## Eu (Im-3m, bcc)
Measured results
heat of fusion: 2.204 kcal/mol

## Mg(NO3)2(H2O)6
Measured results
heat of fusion: 9.7 kcal/mol

## TlNO3
Measured results
heat of fusion: 2.264 kcal/mol

## Rb2Si2O5
Measured results
heat of fusion: 13 kcal/mol

## Bi2Te3
Measured results
heat of fusion: 28.4 kcal/mol

## Mn2SiO4 (tephroite)
Measured results
heat of fusion: 21.42 kcal/mol

## Sn (white)
Measured results
heat of fusion: 1.68 kcal/mol

## KSCN
Measured results
heat of fusion: 3.1 kcal/mol

## ZnI2
Measured results
heat of fusion: 4.5 kcal/mol

## MoOF4
Measured results
heat of fusion: 1 kcal/mol

## Pr
Measured results
heat of fusion: 1.652 kcal/mol

## HClO4 (solid)
Measured results
heat of fusion: 1.657 kcal/mol

## H2S2O7
Measured results
heat of fusion: 3.18 kcal/mol

## Se (gray (hexagonal))
Measured results
heat of fusion: 1.5 kcal/mol

## CrCl2
Measured results
heat of fusion: 7.72 kcal/mol

## VO2 (β)
Measured results
heat of fusion: 13.6 kcal/mol

## H2O (ice, at 0 C)
Measured results
heat of fusion: 1.436 kcal/mol

## Ge (Fd-3m, diamond)
Measured results
heat of fusion: 8.35 kcal/mol

## CaCl2
Measured results
heat of fusion: 6.8 kcal/mol

## P2O5
Measured results
heat of fusion: 8.2 kcal/mol

## Pb
Measured results
heat of fusion: 1.11 kcal/mol

## KHF2
Measured results
heat of fusion: 1.582 kcal/mol

## LiCl
Measured results
heat of fusion: 5 kcal/mol

## V
Measured results
heat of fusion: 5.002 kcal/mol

## CsCl
Measured results
heat of fusion: 4.79 kcal/mol

## NaF
Measured results
heat of fusion: 7.82 kcal/mol

## AlI3
Measured results
heat of fusion: 3.8 kcal/mol

## BaB4O7
Measured results
heat of fusion: 22.06 kcal/mol

## NaOH(H2O)3.5
Measured results
heat of fusion: 5.5 kcal/mol

## BeF2
Measured results
heat of fusion: 1.135 kcal/mol

## Na2B4O7 (orthorhombic)
Measured results
heat of fusion: 18.1 kcal/mol

## B5H9
Measured results
heat of fusion: 1.466 kcal/mol